Reported measurements

composition & method & Curie temperature [°C] \\
\hline
Ni0.75Co0.25 (quenched, on heating) & experiment & 621 \\
Y3Fe5O12 (Ia-3d, garnet) & experiment & 292 \\
Fe (99.8% purity) & experiment & 770 \\
Sm2Fe17N3 (nitrogen content given as 2.5 to 3 per formula unit) & experiment & 470 \\
Mn0.926Fe2.074O4 (spinel) & experiment & 284 \\
Ca2FeMoO6 (perovskite) & experiment & 104 \\
Li0.5Fe1.5GaO4 (quenched from 1200 °C) & experiment & 156 \\
Fe67Al25Cr8 (Fm-3m, D03, approximate, annealed 48 h at 475 C) & experiment & 290 \\
Fe3O4 (magnetite, inverse spinel) & experiment & 578 \\
Mn0.9Zn0.5Fe1.6O4 (Fd-3m, film, spinel, LPE film, nominal composition, approximate) & experiment & 110 \\
Y2.9Ca0.1Fe4.2Ge0.1In0.7O12 (Ia-3d, ceramic, garnet) & experiment & 130 \\
Fe0.51Ni0.49 (nominal 50% Ni by weight) & experiment & 510 \\
Ni0.7035Fe0.1479Cu0.1486 & experiment & 413 \\
Fe69Al26Cr5 (Fm-3m, D03, approximate, annealed 48 h at 475 C) & experiment & 480 \\
FeCoNiMn0.25Al0.25 (polycrystal, fcc, as-cast) & experiment & 805 \\
MnAl (tetragonal) & experiment & 377 \\
Fe3C (θ) & experiment & 230 \\
Mn3.429Cr0.571N0.85725 (powder, perovskite type) & experiment & 503 \\
Ni0.892Zn0.108 & experiment & 157 \\
Gd2Fe17 & experiment & 204 \\
Fe3C (cementite, approximate) & experiment & 210 \\